Values from experiment

Experiments find that MgO (Fm-3m, periclase, adiabatic, 298 K) has an elastic constant C11 of 294 GPa.

Experiments find that KH2PO4 (at 273 or 293 K) has an elastic constant C11 of 71 GPa.

Experiments find that (ZrO2)0.821(Y2O3)0.179 (cubic) has an elastic constant C11 of 390 GPa.

Experiments find that Pb (Fm-3m, fcc, 300 K) has an elastic constant C11 of 50 GPa.

Experiments find that FeSiO3 (ferrosilite, 298 K) has an elastic constant C11 of 198 GPa.

Experiment gives SiO2 (α-quartz) an elastic constant C11 of 85 GPa.

Experiment gives NaCl (halite, 290 K) an elastic constant C11 of 49 GPa.

Experiment gives RbI (cubic, 300 K) an elastic constant C11 of 26 GPa.

Experiment gives Fe (Im-3m, bcc, 573 K) an elastic constant C11 of 214 GPa.

Experiment gives Nd3Ga5O12 (garnet, 293 K) an elastic constant C11 of 278 GPa.

Experiments find that V (Im-3m, bcc) has an elastic constant C11 of 229 GPa.

Experiments find that Cu (cubic, 298 K) has an elastic constant C11 of 168 GPa.